Values from experiment

formula, source, Debye temperature [K]
Fe7Se8, experimental, 248
"Mo (enriched isotope Mo-96, calorimetric)", experimental, 449
YBa2Cu3O7, experimental, 383
"Ir (fit at T near theta/2, calorimetric)", experimental, 290
PbS (cubic), experimental, 227
In, experimental, 108.15
"Ag (fitted where Cm = half of 3R, calorimetric)", experimental, 215
"Cl2 (solid, fit at T near theta/2, calorimetric)", experimental, 115
"Pd (from elastic constants extrapolated to 0 K, elastic, 0 K)", experimental, 275
"ZnS (hexagonal, calorimetric)", experimental, 336
Al2O3, experimental, 1000
"SrCl2 (Fm-3m, fluorite, from Hill average velocities, elastic, 298 K)", experimental, 236.7